Experimental results

| formula | unit cell, experimental |
|---|---|
| CaVO3 (Pm-3m, cubic perovskite) | a = 3.76 Å |
| La2NiGe3 (P6/mmm, polycrystal, AlB2-derived hexagonal, 298 K) | a = 4.19 Å, c = 4.34 Å |
| RbFeF4 (powder, phase IV, Pmab setting, 298 K) | a = 7.67 Å, b = 7.63 Å, c = 6.28 Å |
| NdPO4 (monazite, P21/n setting) | a = 6.73 Å, b = 6.93 Å, c = 6.38 Å |
| CeBN2 (triclinic) | a = 6.58 Å, b = 6.78 Å, c = 7.73 Å |
| Pb7Sb8S19 (orthorhombic) | a = 11.31 Å, b = 19.78 Å, c = 4.04 Å |
| Pd3S | a = 6.09 Å, b = 5.37 Å, c = 7.45 Å |
| Fe (Im-3m, powder, α, in multiphase product, ammonia at 400 C) | a = 2.87 Å |
| Cd4GeSe6 (monoclinic) | c = 12.79 Å |
| Ni50Mn37Sb13 (Fm-3m, L2_1 austenite) | a = 5.97 Å |
| GdSr2RuCu2O8 (powder, annealed in O2 at 1060 C for three days) | c = 11.58 Å |
| PbO (P4/nmm, litharge (red, α, B10 type)) | c = 5.01 Å |